Measured properties

formula & method & density [g/cm³] \\
\hline
WI2 (amorphous, 298 K) & experiment & 6.799 \\
Cu (commercial purity, from specific gravity) & experiment & 8.91 \\
ZrH2 (tetragonal, 298 K) & experiment & 5.6 \\
YCr3S6 (orthorhombic) & experiment & 3.977 \\
Pd0.1Rh0.9Te2 (Pa-3, polycrystal, pyrite) & experiment & 8.83 \\
Pt (listed as specific gravity) & experiment & 21.4 \\
Cd3(SO4)3(H2O)8 (298 K) & experiment & 3.1 \\
NiO (Fm-3m, bunsenite, X-ray density from cell volume) & experiment & 6.85 \\